Values from experiment

[lab-measured] AgHgAsS3 (laffittite): unit cell = a = 7.732 Å, b = 11.285 Å, c = 6.643 Å
[lab-measured] C (wurtzite): unit cell = a = 2.52 Å
[lab-measured] AlBiO3 (tetragonal perovskite, cell of 8 formula units): unit cell = a = 7.61 Å, c = 7.94 Å
[lab-measured] TiB (orthorhombic): unit cell = a = 6.12 Å, b = 3.06 Å, c = 4.56 Å